Laboratory data

Experiment gives Fe0.8959Si0.1041 (α, chemical interdiffusion, for Si, 1173 to 1373 K) an activation energy of diffusion of 50.66 kcal/mol.

Experiment gives TiO2 (P42/mnm, rutile, extrinsic, about 50 ppm Al, for Ti, along c) an activation energy of diffusion of 57 kcal/mol.

Experiment gives Al (chemical diffusion, dilute, for He) an activation energy of diffusion of 36.5 kcal/mol.

Experiments find that Mg (for Mg, along c, 740 to 908 K) has an activation energy of diffusion of 32.2 kcal/mol.

Experiment gives C (graphite, natural crystals, diffusion perpendicular to basal plane assumed negligible, for C, in the basal plane, 2458 to 2620 K) an activation energy of diffusion of 163 kcal/mol.

Experiments find that Al0.9624Zn0.0376 (polycrystal, for Zn, 613 to 893 K) has an activation energy of diffusion of 27.93 kcal/mol.

Experiment gives RbAl11O17 (P63/mmc, β-alumina, for Rb, in the basal plane, 473 to 673 K) an activation energy of diffusion of 7.18 kcal/mol.

Experiments find that Si (chemical diffusion, for Li, 1073 to 1623 K) has an activation energy of diffusion of 15.1 kcal/mol.

Experiments find that Ni0.92Mo0.08 (polycrystal, for Mo, 1273 to 1673 K) has an activation energy of diffusion of 54.9 kcal/mol.

Experiments find that InAs (F-43m, zinc blende, for Cd, 873 to 1173 K) has an activation energy of diffusion of 27 kcal/mol.

Experiment gives Ni (dilute Co tracer, for Co) an activation energy of diffusion of 68.3 kcal/mol.

Experiments find that Cu0.533Zn0.467 (polycrystal, β, ordered, curved Arrhenius plot, value near 300 C, for Cu, 573 K) has an activation energy of diffusion of 31 kcal/mol.

Experiment gives Fe0.8959Si0.1041 (for Si) an activation energy of diffusion of 50.66 kcal/mol.

Experiment gives Co (for Co) an activation energy of diffusion of 61.9 kcal/mol.

Experiment gives Ti (Im-3m, β, for Fe, 1173 to 1523 K) an activation energy of diffusion of 31.6 kcal/mol.

Experiment gives Mg (polycrystal, for In, 745 to 883 K) an activation energy of diffusion of 28.4 kcal/mol.

Experiment gives Eu (polycrystal, for Eu, 771 to 1074 K) an activation energy of diffusion of 34.4 kcal/mol.

Experiment gives Ni0.947W0.053 (for Ni, 1373 to 1573 K) an activation energy of diffusion of 80.6 kcal/mol.

Experiments find that Sn0.01Zr0.99 (polycrystal, for Zr, 923 to 1100 K) has an activation energy of diffusion of 62 kcal/mol.

Experiments find that Ti (Im-3m, β, for Mn, 1173 to 1523 K) has an activation energy of diffusion of 33.7 kcal/mol.

Experiments find that KAl3Si3O10(OH)2 (muscovite, cylindrical diffusion geometry, for Ar) has an activation energy of diffusion of 43 kcal/mol.

Experiments find that P (for P, 295 to 316 K) has an activation energy of diffusion of 27.4 kcal/mol.

Experiment gives KAlSi3O8 (orthoclase, Or94 composition, for Ar) an activation energy of diffusion of 43.1 kcal/mol.

Experiment gives Ti0.821Mn0.179 (polycrystal, for Ti, 1070 to 1573 K) an activation energy of diffusion of 42.1 kcal/mol.